Values from experiment

| composition | unit cell, measured |
|---|---|
| ZnSb (orthorhombic) | a = 6.22 Å, b = 7.74 Å, c = 8.12 Å |
| PbCrO4 (monoclinic) | a = 7.114 Å, b = 7.415 Å, c = 6.814 Å |
| Ba(Ca0.5Mo0.5)O3 ((NH4)3FeF6 type) | a = 8.355 Å |
| Cu6As (P63/mmc, algodonite, hexagonal) | a = 2.59 Å, c = 4.234 Å |
| Pb2Mo15Se19 (R-3c, In2Mo15Se19 type, Pb content approximate) | a = 9.68 Å, c = 57.66 Å |
| UGaRh (P-62m, Fe2P type) | c = 3.95 Å |
| Th (fcc, 298 K) | a = 5.07 Å |
| CrAl7 (orthorhombic) | a = 19.99 Å, b = 34.51 Å, c = 12.47 Å |
| Al1.0Be0.7B22 (tetragonal, related to α-AlB12) | a = 10.18 Å, c = 14.257 Å |
| BaLaFe2O5.91 (Pm-3m, powder, perovskite, 5 K) | a = 3.927 Å |
| Pt2Al3 (hexagonal) | a = 4.209 Å |
| Cs2ReF6 (trigonal) | a = 6.32 Å, c = 4.99 Å |
| Na5W3O9F5 (chiolite type, monoclinic, detwinned crystal) | a = 7.362 Å, b = 10.634 Å, c = 7.362 Å |
| GdSi2 (I41/amd, ThSi2 type, phase listed for 460 C) | a = 4.1 Å, c = 13.61 Å |
| Ca3Si2O7 (kilchoanite, approximate value, body-centred cell) | c = 22 Å |
| SnO (tP4) | a = 3.81 Å |